Reported measurements

Measurements on In0.50Tl0.50 yield a superconducting temperature of 2.52 K.
Measurements on La1.7Gd0.1Sr0.2CuO4 (onset, nominal oxygen content) yield a superconducting temperature of 30 K.
By experiment, one obtains for LaFeAsO0.89F0.11 (resistive midpoint) a superconducting temperature of 26 K.
By experiment, one obtains for GdBa2Cu3O7 (orthorhombic 123, approximate; oxygen content given only as 6+delta) a superconducting temperature of 90 K.
Measurements on Mo3Sb7 (Im-3m, Ir3Ge7 type) yield a superconducting temperature of 2.2 K.
Measurements on Ru0.4W0.6 (P42/mnm, D8b) yield a superconducting temperature of 4.67 K.
Measurements on Ca0.85La0.15FeAs2 (112-type, monoclinic) yield a superconducting temperature of 35 K.
Measurements on HgBa2CuO4 (Hg1201, oxygen excess delta) yield a superconducting temperature of 94 K.
Measurements on Nb3Ge yield a superconducting temperature of 22.3 K.
Measurements on La1.85Sr0.15CuO4 (approximate) yield a superconducting temperature of 35 K.
Measurements on YBa2Cu3O7 (undoped end member, oxygen content 7-delta) yield a superconducting temperature of 90 K.
By experiment, one obtains for YBa2Cu3O7 (Pmmm, polycrystal, orthorhombic, transition width 2.5 K) a superconducting temperature of 90 K.
By experiment, one obtains for Bi2Sr2Ca2Cu3O10 (Bi-2223, maximum for class) a superconducting temperature of 110 K.
Measurements on Tl0.5Pb0.5Sr2CaCu2O7 (tetragonal, approximate value) yield a superconducting temperature of 85 K.
Measurements on YBa1.7Sr0.3Cu3O7 (ceramic, orthorhombic distorted perovskite, onset; oxygen content 7-y, y not determined; sintered in O2) yield a superconducting temperature of 91 K.
Measurements on Tl1.70Ba2Ca0.8Y0.2Cu2O7.49 (tetragonal, as-quenched, prepared in sealed gold tube) yield a superconducting temperature of 72 K.